Values from experiment

formula & method & superconducting temperature [K] \\
\hline
Tl2CaBa2Cu2O8 (2122, nominal composition, highest of varying samples, few intergrowths) & experiment & 108 \\
AlNb3 (Pm-3n, A15) & experiment & 18 \\